Laboratory data

In the laboratory, Pb3Tl5 shows a melting point of 652 K. According to lab measurements, Sn has a melting point of 502 K.